Measured properties

Measurements on Na5Al3F14 yield a melting point of 725 °C. Measurements on KF(HF)2 yield a melting point of 71.7 °C. Measurements on Fe2As (P4/nmm, Cu2Sb type (C38)) yield a melting point of 930 °C. Measurements on Pu2S3 (approximate) yield a melting point of 1721 °C. Measurements on Tc yield a melting point of 2130 °C. By experiment, one obtains for Sm(BrO3)3(H2O)9 (hexagonal, hydrate) a melting point of 75 °C. Measurements on TeI4 yield a melting point of 272 °C. Measurements on WC yield a melting point of 2775 °C. Measurements on Ca2Fe2O5 yield a melting point of 1449 °C. By experiment, one obtains for PtSi (Pnma, orthorhombic) a melting point of 1230 °C. By experiment, one obtains for SrCdGeS4 (orthorhombic) a melting point of 958 °C. By experiment, one obtains for WO3 a melting point of 1500 °C. Measurements on NbCr2 yield a melting point of 1740 °C. By experiment, one obtains for K2S3 a melting point of 292 °C. By experiment, one obtains for KBr (Fm-3m, NaCl type) a melting point of 740 °C. By experiment, one obtains for NaCN a melting point of 563.7 °C.